- GdCo3B2: Curie temperature (measured) 58 K
- ZnSiAs2 (I-42d, polycrystal, chalcopyrite, doped with 1 wt% Mn, p-type): Curie temperature (measured) 325 K
- CuFe2O4: Curie temperature (measured) 728 K
- La0.8Sr0.2MnO3 (film, perovskite, polycrystalline PLD film on Si(100), measured in 5 kOe): Curie temperature (measured) 230 K